Values from experiment

formula & method & longitudinal speed of sound [m/s] \\
\hline
KAl3Si3O10(OH)2 (muscovite, average for the mineral) & experiment & 5800 \\